formula	second-harmonic coefficient (measured) [pm/V]
BaMgF4 (at 1064 nm, d31)	0.023
LiNbO3 (at 1058 nm, d31, stoichiometric (Li/Nb = 1.000))	-4.64
CsH2AsO4 (at 1060 nm)	0.4
NH4H2PO4 (at 1064 nm, d36)	0.53
LiRbB4O7 (at 1064 nm, d14, relative to KDP d36)	0.45
LiNbO3 (at 852 nm, d33, doped with 5% MgO)	28.4
CdS (at 1548 nm, d33)	14.2
LiNbO3 (at 1313 nm, d33, doped with 5% MgO)	20.3
ZnO (at 1058 nm, hexagonal, class 6mm, d33)	-5.86
NH4H2PO4 (at 694.3 nm, chi(2)xyz, equal to 2 d14)	0.96
LiB3O5 (d31, magnitude, sign undetermined)	0.67
BaZnF4 (at 1060 nm, d33)	0.035
KNbO3 (at 1064 nm, d24, sign disputed)	11.9
Li2SO4(H2O) (d36)	-0.06
LiB3O5 (d33, crystallographic a,b,c axes)	0.05
HgS (at 10600 nm, trigonal, d11)	62.8
BiB3O6 (at 1079.5 nm, d14)	2.4
RbH2AsO4 (at 694.3 nm, d36, measured relative to KDP)	0.41
TlIO3 (at 1064 nm, d22, relative to LiIO3 d33)	1.11
Ca4GdO(BO3)3 (at 1064.2 nm, d32)	2.23
LiTaO3 (d15)	-1.3
LiNbO3 (at 1064 nm, d31, absolute value, doped 5 mol% MgO)	4.4
SiO2 (at 1064 nm, α-quartz, d14)	-0.005
RbTiOPO4 (mm2, d33, fundamental 1064 nm where available)	15.6